Experimental results

- TiO2 (film, average over film preparations): refractive index (experimental) 2.3
- Sr(OH)2(H2O)8 (P4/mcc, at 589 nm, along c): refractive index (experimental) 1.4758
- NaAlSi2O6(H2O) (at 589 nm, analcime, approximate typical value, isotropic): refractive index (experimental) 1.487
- Ag3AsS3 (proustite, in the basal plane): refractive index (experimental) 3.019
- BaTiO3 (at 589 nm, tetragonal, along c, 298 K): refractive index (experimental) 2.3831
- MgSO4(H2O)5 (at 589 nm, greatest principal value): refractive index (experimental) 1.493
- Al2O3 (at 4300 nm, in the basal plane): refractive index (experimental) 1.68
- RbH2PO4 (at 589.3 nm, in the basal plane, 298 K): refractive index (experimental) 1.5053
- MgO (at 1014 nm, 297.65 K): refractive index (experimental) 1.7227
- (Pb3MgNb2O9)0.20667(PbTiO3)0.38 (at 435.8 nm, along c, 298 K): refractive index (experimental) 2.801
- Ge (infrared, approximate): refractive index (experimental) 4
- CaFeSi2O6 (at 589 nm, hedenbergite, greatest principal value): refractive index (experimental) 1.757